Experimental results

Experiments find that SnO2 (film, direct, undoped nanocrystalline sol-gel film, UV-vis spectroscopy) has an optical gap of 3.8 eV.
Experiment gives Nb2O5 (amorphous, film, anodic film, photocurrent spectroscopy) an optical gap of 3.4 eV.
Experiments find that CuInSe2 (film, direct, annealed at 400 C, Cu/In = 1.07, Tauc plot) has an optical gap of 1.1 eV.
Experiments find that Zn0.93Cd0.07O (P63mc, film, wurtzite, nominal target composition, UV-Vis transmission) has an optical gap of 3.2 eV.
Experiments find that LiNbO3 (approximate one-photon absorption edge) has an optical gap of 4.0 eV.
Experiments find that In2S3 (film, Sn-doped, Sn:In 0.75%, direct, 300 nm thick, Tauc plot) has an optical gap of 2.8 eV.
Experiment gives ZnO (film, doped with 6 at.% Al (nominal), annealed at 400 C, UV absorption spectra) an optical gap of 3.1 eV.
Experiments find that SbSeI (film, optical absorption) has an optical gap of 1.7 eV.
Experiment gives Ga2O3 (β, light polarised parallel to [010], along [010]) an optical gap of 4.8 eV.
Experiments find that InSe (hexagonal, fundamental absorption edge, infrared transmission, 300 K) has an optical gap of 1.2 eV.
Experiments find that ZnO (film, hexagonal, undoped, CVD film on glass, spectroscopic ellipsometry) has an optical gap of 3.3 eV.
Experiments find that CdO (Fm-3m, film, rock salt, direct, screen-printed nanocrystalline thick film, optical transmission) has an optical gap of 2.5 eV.
Experiment gives Ge13Te67Ga20 (amorphous, film, as-deposited, spectroscopic ellipsometry) an optical gap of 0.9 eV.
Experiments find that SiC (P63mc, 6H, indirect exciton energy gap (below band gap by exciton binding energy), low temperature, optical absorption) has an optical gap of 3.0 eV.
Experiments find that V2O5 (absorption edge, E parallel to c, along c) has an optical gap of 2.2 eV.
Experiment gives InP (F-43m, zincblende, 297 K) an optical gap of 1.3 eV.
Experiments find that LiNbO3 (powder, direct allowed Tauc fit, UV-Visible Tauc plot) has an optical gap of 3.8 eV.
Experiments find that ZnO (film, heavily Ga-doped, nanocrystalline, deposited at 0.41 Pa) has an optical gap of 3.7 eV.
Experiment gives SnO2 (film, direct transition, CVD-grown at 500 C, optical absorption) an optical gap of 4.0 eV.
Experiments find that PbBiO2I (powder, diffuse reflectance) has an optical gap of 1.9 eV.
Experiment gives EuSe (Fm-3m, NaCl type, onset of absorption, approximate, bulk powder or single crystal, optical absorption) an optical gap of 1.8 eV.
Experiment gives BaO (approximate, 298 K) an optical gap of 4.2 eV.
Experiments find that YH3 (hexagonal) has an optical gap of 2.6 eV.
Experiments find that La2Hf2O7 (amorphous, film, indirect, as-grown, transmittance Tauc plot) has an optical gap of 5.2 eV.